Laboratory data

Researchers measured Sc (α (hcp), along a) and found that its linear thermal expansion coefficient is 9.3 10⁻⁶/K.
When Pu (Im-3m, ε, along a, 763 to 823 K) is measured, the linear thermal expansion coefficient is 36.5 10⁻⁶/K.
Researchers measured Al (polycrystal, hard-drawn conductor wire, 293 K) and found that its linear thermal expansion coefficient is 23.6 10⁻⁶/K.
Researchers measured CaYAlO4 (Nd-doped, along a, 298 K) and found that its linear thermal expansion coefficient is 10.2 10⁻⁶/K.
Researchers measured Se (γ, 293 K) and found that its linear thermal expansion coefficient is 49 10⁻⁶/K.
When LiB3O5 (along b, 298 to 423 K) is measured, the linear thermal expansion coefficient is 27.3 10⁻⁶/K.
Researchers measured GdIn3 (500 K) and found that its linear thermal expansion coefficient is 20.1 10⁻⁶/K.
When Cr3C2 (300 to 373 K) is measured, the linear thermal expansion coefficient is 8.8 10⁻⁶/K.
When Np (P4/nmm, β, along a, 551 to 803 K) is measured, the linear thermal expansion coefficient is 64 10⁻⁶/K.
Researchers measured AlN (ceramic, mean up to 200 C) and found that its linear thermal expansion coefficient is 4.4 10⁻⁶/K.
Researchers measured BeAl2O4 and found that its linear thermal expansion coefficient is 6.5 10⁻⁶/K.
Researchers measured LiAlSiO4 (ceramic, β-eucryptite, sample Li4, 298 to 873 K) and found that its linear thermal expansion coefficient is -5.45 10⁻⁶/K.